{"formula": "Gd3Sc2Ga3O12 (Ia-3d, at 1060 nm, garnet)", "source": "measured", "refractive index": 1.9}
{"formula": "Ga(OH)3 (Im-3, söhngeite)", "source": "measured", "refractive index": 1.7}
{"formula": "BaPd(CN)4(H2O)4 (at 589 nm, middle principal value)", "source": "measured", "refractive index": 1.6}
{"formula": "ZnGeP2 (n_infinity, electronic long-wavelength limit, along c)", "source": "measured", "refractive index": 3.2}
{"formula": "P2O5 (at 589 nm, hexagonal, metastable phase, along c)", "source": "measured", "refractive index": 1.5}
{"formula": "GdCl3(H2O)6 (at 589.3 nm, monoclinic, least principal value)", "source": "measured", "refractive index": 1.6}
{"formula": "BeAl2O4 (chrysoberyl, single value for birefringent gem)", "source": "measured", "refractive index": 1.8}
{"formula": "Rb2Mg(SO4)2(H2O)6 (monoclinic, least principal value)", "source": "measured", "refractive index": 1.5}
{"formula": "Rb2Cu(SO4)2(H2O)6 (at 589 nm, greatest principal value)", "source": "measured", "refractive index": 1.5}
{"formula": "K2S2O6 (at 656 nm, in the basal plane)", "source": "measured", "refractive index": 1.5}
{"formula": "CaFeSi2O6 (C2/c, at 589 nm, hedenbergite, least principal value)", "source": "measured", "refractive index": 1.7}
{"formula": "FeO(OH) (at 589 nm, goethite (α), anisotropic crystal)", "source": "measured", "refractive index": 2.4}